Al2O3 (ceramic, 99.9% pure, RMS at 60 Hz) was studied experimentally, and its breakdown field equals 0.091 MV/cm.
GaAs (300 K) was studied experimentally, and its breakdown field equals 0.4 MV/cm.
AlN (P63mc, ceramic, wurtzite, translucent, >99.5% purity) was studied experimentally, and its breakdown field equals 0.15 MV/cm.
Al2O3 (R-3c, ceramic, α) was studied experimentally, and its breakdown field equals 0.15 MV/cm.